formula & method & heat capacity [J/(mol K)] \\
\hline
Pb (Fm-3m, fcc, 298 K) & experiment & 26.67 \\
Al2O3 (300 K) & experiment & 76.5 \\
PbTiO3 (ceramic) & experiment & 124 \\
Al (Fm-3m, fcc, 298.15 K) & experiment & 24.35 \\
Al (source labels it constant volume, 298 K) & experiment & 24.3 \\
Al6Si2O13 (mullite, 298 K) & experiment & 323 \\
S (298 K) & experiment & 22.64 \\
Am (298.15 K) & experiment & 25.9 \\
CdTe (F-43m) & experiment & 50.4 \\
Ag (commercial purity, 298 K) & experiment & 25.3 \\
U (α, orthorhombic, 298 K) & experiment & 27.9 \\
SiO2 (quartz, mean over 0-100 C, 273 to 373 K) & experiment & 47.34 \\
CrSi2 (298.15 K) & experiment & 63.58 \\
AgBr (298 K) & experiment & 52.4 \\
CuCl2 (298 K) & experiment & 72.68 \\
Eu (298 K) & experiment & 27.296 \\
BN (P63/mmc, h-BN, graphite-like hexagonal, 298.15 K) & experiment & 19.85 \\
C (diamond, 298 K) & experiment & 6.3 \\
W (polycrystal, forged or extruded, 298 K) & experiment & 25.4 \\
La (hexagonal, 298 K) & experiment & 27.4 \\
CaCO3 (calcite) & experiment & 85.6 \\
Mn3O4 (298 K) & experiment & 148.2 \\
Mn (complex cubic) & experiment & 24.6 \\
Al (polycrystal, 99% pure, mean specific heat) & experiment & 24.2 \\